When GaAs0.5Sb0.5 (film, with In0.52Ga0.48As, 4.2 K) is measured, the size of the conduction band offset is 0.36 eV.

When In0.52Ga0.48As (with InP, InP's edge is higher) is measured, the size of the conduction band offset is 0.23 eV.

Researchers measured In0.52Al0.48As (low temperature, about 0 K, with InP, In0.52Al0.48As's edge is higher, 0 K) and found that its size of the conduction band offset is 0.252 eV.

When GaN ((0001) face, MgO on GaN(0001), with MgO) is measured, the size of the conduction band offset is 3.3 eV.

Researchers measured GaAs (from valence offset and band gaps, with InAs) and found that its size of the conduction band offset is 0.9 eV.

When GaAs (with LaAlO3) is measured, the size of the conduction band offset is 1.4 eV.

Researchers measured Si (n-n heterojunction, mostly alloyed junctions, with Ge) and found that its size of the conduction band offset is 0.15 eV.

When In0.53Ga0.47As (lattice-matched to InP, with In0.52Al0.48As, In0.52Al0.48As's edge is higher) is measured, the size of the conduction band offset is 0.53 eV.